Measured properties

- GaAs ((100) face, n-type, with Fe): Schottky barrier for electrons (measured) 0.81 eV
- Si ((100) face, n-type, Cu film reacted at 673 K for 30 min to near-Cu3Si silicide, extrapolated to 0 K, slope versus 1/nT with ideality factor, with Cu3Si, 0 K): Schottky barrier for electrons (measured) 0.62 eV
- GaAs ((110) face, 1e+17 carriers per cm³, n-type, Si-doped, UHV-cleaved, annealed at 630 K after Al deposition, with Al): Schottky barrier for electrons (measured) 0.8 eV
- Si ((111) face, (1x1)i interface, extrapolated to image-force ideality factor 1.01, with Pb, 298 K): Schottky barrier for electrons (measured) 0.718 eV
- GaAs (approximate, unannealed contact, with Au): Schottky barrier for electrons (measured) 0.9 eV
- Si ((100) face, n-type, epitaxial NiSi2, flat-band value, with NiSi2): Schottky barrier for electrons (measured) 0.48 eV
- Si (amorphous, film, hydrogenated amorphous silicon (a-Si:H), highest value measured, with Pt): Schottky barrier for electrons (measured) 1.1 eV
- GaAs ((110) face, n-type, metal deposited in situ on UHV-cleaved surface, with Cr): Schottky barrier for electrons (measured) 0.67 eV
- GaAs ((100) face, n-type, clean surface, with Au): Schottky barrier for electrons (measured) 0.87 eV
- SiC (P63mc, 4H, graphite multilayer contact, solid state graphitization, with C): Schottky barrier for electrons (measured) 0.3 eV
- InSb (vacuum cleaved and chemically prepared, with Au, 77 K): Schottky barrier for electrons (measured) 0.17 eV
- GaN (n-type, with Pd): Schottky barrier for electrons (measured) 0.94 eV
- SiC (P63mc, 4H, n-type, with Au): Schottky barrier for electrons (measured) 1.73 eV
- Si (n-type, epitaxial metal layer, with Ag): Schottky barrier for electrons (measured) 0.76 eV
- GaAs (n-type, with Be): Schottky barrier for electrons (measured) 0.81 eV
- CdTe (n-type, with Au, 300 K): Schottky barrier for electrons (measured) 0.6 eV